Laboratory data

[measured] CaSO4(H2O)2 (given as specific gravity): density = 2.32 g/cm³
[measured] ReSi2 (I4/mmm, MoSi2 type (C11b)): density = 10.7 g/cm³
[measured] Se (metallic, 293 K): density = 4.8 g/cm³
[measured] GaAs (solid at melting point, 1511 K): density = 5.2 g/cm³
[measured] Co2TiO4: density = 5.1 g/cm³
[measured] HgN2S(NH3) (orthorhombic, from X-ray cell): density = 4.4 g/cm³
[measured] Cu(ClO4)2(H2O)6 (monoclinic, 298 K): density = 2.22 g/cm³
[measured] Zn3P2 (tetragonal, 286 K): density = 4.55 g/cm³
[measured] HgAl2Te4: density = 5.81 g/cm³
[measured] CoAsS (cobaltite, mineral, rounded specific gravity): density = 6 g/cm³
[measured] SiO2 (cristobalite, specific gravity of mineral): density = 2.33 g/cm³
[measured] SiO2 (P63/mmc, high tridymite, 733 K): density = 2.183 g/cm³
[measured] N2H5ClO4(H2O)0.5 (solid, 298 K): density = 1.939 g/cm³
[measured] CuMn14Fe(AsO3)5(SiO4)2(AsO4)(OH)6 (dixenite): density = 4.37 g/cm³
[measured] SnTe: density = 6.5 g/cm³
[measured] Cu2SiTe3 (cubic or tetragonal, 300 K): density = 5.47 g/cm³
[measured] PbSO4 (anglesite, specific gravity of mineral): density = 6.4 g/cm³
[measured] Al6Si2O13 (mullite, fibre): density = 3.1 g/cm³
[measured] NaMnF3: density = 3.508 g/cm³
[measured] Cr3B4: density = 5.763 g/cm³
[measured] MgAl2O4 (Fd-3m, spinel, 298 K): density = 3.6193 g/cm³
[measured] SmBr3 (rhombic): density = 5.4 g/cm³
[measured] KBr (given as specific gravity, 298 K): density = 2.75 g/cm³
[measured] Sr(B(OH)4)2 (monoclinic, X-ray density): density = 2.62 g/cm³